Measured properties

According to lab measurements, NaCl (polycrystal, approximate mean value) has a linear thermal expansion coefficient of 40 10⁻⁶/K.

According to lab measurements, Ni0.749Mn0.248Fe0.003 (polycrystal, annealed wire, 0.15-0.3 wt% Si, below 751 K phase transition, 531 K) has a linear thermal expansion coefficient of 17.7 10⁻⁶/K.

In the laboratory, Mg2SiO4 (ceramic, forsterite, 298 to 973 K) shows a linear thermal expansion coefficient of 12 10⁻⁶/K.

According to lab measurements, SiO2 (amorphous, fused quartz, 273 to 303 K) has a linear thermal expansion coefficient of 0.42 10⁻⁶/K.

In the laboratory, C (graphite, highly oriented pyrolytic graphite, along c, 293 K) shows a linear thermal expansion coefficient of 25.9 10⁻⁶/K.

In the laboratory, Ti (mean coefficient) shows a linear thermal expansion coefficient of 8.7 10⁻⁶/K.

In the laboratory, H2O (P63/mmc, ice Ih, 243.15 K) shows a linear thermal expansion coefficient of 49 10⁻⁶/K.

According to lab measurements, Zn (273 to 373 K) has a linear thermal expansion coefficient of 32 10⁻⁶/K.

According to lab measurements, Sn (along c, 273 to 293 K) has a linear thermal expansion coefficient of 29 10⁻⁶/K.

In the laboratory, SiO2 (amorphous, 273 to 373 K) shows a linear thermal expansion coefficient of 0.4 10⁻⁶/K.

According to lab measurements, Ru (along a, 150 K) has a linear thermal expansion coefficient of 4.64 10⁻⁶/K.

In the laboratory, LaNbO4 (I41/a, scheelite, Mg-doped, 763 to 1273 K) shows a linear thermal expansion coefficient of 8 10⁻⁶/K.

In the laboratory, SiO2 (amorphous, fused quartz, 298 to 473 K) shows a linear thermal expansion coefficient of 0.6 10⁻⁶/K.

In the laboratory, GaP (298 K) shows a linear thermal expansion coefficient of 4.5 10⁻⁶/K.

In the laboratory, Si3N4 (P31c, α, bulk, 298 to 773 K) shows a linear thermal expansion coefficient of 2.11 10⁻⁶/K.

According to lab measurements, Be (polycrystal, grade O-30H) has a linear thermal expansion coefficient of 11.46 10⁻⁶/K.

In the laboratory, Zn (polycrystal, rolled sheet, approximate value, along rolling direction) shows a linear thermal expansion coefficient of 31 10⁻⁶/K.

In the laboratory, La2S3 (300 to 1350 K) shows a linear thermal expansion coefficient of 9.9 10⁻⁶/K.

In the laboratory, LiF (cubic) shows a linear thermal expansion coefficient of 34.17 10⁻⁶/K.

According to lab measurements, Al (commercial purity 2S, 293 to 373 K) has a linear thermal expansion coefficient of 23.8 10⁻⁶/K.

According to lab measurements, Fe (Im-3m, δ, 1667 to 1775 K) has a linear thermal expansion coefficient of 23.6 10⁻⁶/K.

According to lab measurements, Au0.075Cu0.925 (273 to 593 K) has a linear thermal expansion coefficient of 15.9 10⁻⁶/K.

According to lab measurements, Al2O3 (in the basal plane, 800 K) has a linear thermal expansion coefficient of 7.23 10⁻⁶/K.

In the laboratory, TiO2 (I41/amd, anatase, natural sample, along a, 298 to 1073 K) shows a linear thermal expansion coefficient of 6.6 10⁻⁶/K.